Values from experiment

composition, source, Debye temperature [K]
"FeSe2 (near 0 K, from T^3 law, calorimetric)", experimental, 366
"W (Debye fit where heat capacity is half the Dulong-Petit value, calorimetric)", experimental, 310
"Zn (P63/mmc, hcp, approximate)", experimental, 327
"Tl4SnTe3 (polycrystal, hot-pressed)", experimental, 118
"Sb (low-temperature limit, calorimetric, 0 K)", experimental, 207
Ge (referred to 0 K), experimental, 374
"Ba8Pt2.7Ge41.7 (type-I clathrate, diffraction)", experimental, 253
"Cd (calorimetric, 298 K)", experimental, 164